The conduction band of yttrium mononitride lies around 1.5 eV above its valence band. Y₃Co is metallic, so its energy gap is 0 eV. Al₂Y has no energy gap: it is a metal. YMoB₄ exhibits an energy gap of approximately 0.28 eV. The energy gap of YCu₂ is 0 eV, as it is metallic. Xenon has a 9.3 eV energy gap.